Values from experiment

compound	melting point (measured) [°C]
CaMgSi2O6 (diopside)	1390
Mg2Al4Si5O18 (high-temperature hexagonal cordierite, approximate)	1460
TiO2 (P42/mnm, rutile, congruent)	1870
TiBr4	38
Li2SO4	843
MgCr2O4 (Fd-3m, spinel)	2330
CrCl3(H2O)6 ([Cr(H2O)6]Cl3, violet, monoclinic)	95
COS	-138
BH3CO	-137
PtF6	58
Lu2Si2O7	1850
CrF3 (closed system)	1400
CdCl2	568
Mo2C (α, congruent)	2480
ReF6 (triple point)	19
KDy3Cl10	600
AmI3 (R-3, BiI3 type, approximate)	950
La5(SiO4)3N (apatite, approximate)	1600
Zn(NO3)2(H2O)1 (congruent, salt hydrate)	73
TlF3 (under F2 pressure)	550
Mo0.324W0.676	3080
Ta2O5 (in air)	1870